Measured properties

| composition | unit cell, experimental |
|---|---|
| CuInGeS4 (tetragonal) | a = 5.55 Å |
| La(OH)3 (P63/m) | a = 6.55 Å, c = 3.85 Å |
| Li7Eu3Nb2O12 (I41/acd, tetragonal garnet-related) | a = 12.99 Å, c = 12.35 Å |
| MnBr2 (P-3m1, powder, CdI2 type, c of tripled three-layer cell) | c = 18.81 Å |